Experimental results

Researchers measured CaCO3 (R-3c, calcite, geometric mean of ordinary (twice) and extraordinary indices) and found that its refractive index is 1.599.